Measured properties

Researchers measured CaSrFe1.33Mn0.67O5.5 (Pm-3m, cubic, oxygen content approximate) and found that its unit cell is a = 3.822 Å.